According to lab measurements, Al2SiO5 (sillimanite, along a, 298 K) has a linear thermal expansion coefficient of 1 10⁻⁶/K.
According to lab measurements, Sr0.5Ti2(PO4)3 (powder, NZP type, along a, 298 to 1273 K) has a linear thermal expansion coefficient of 9.88 10⁻⁶/K.